Reported measurements

Measurements on Th(NO3)4(H2O)5 (water 1, H2, for O-H) yield a bond length of 0.95 Å. By experiment, one obtains for N2H5ClO4 (C2/c, to O(2) site, for Cl-O) a bond length of 1.415 Å.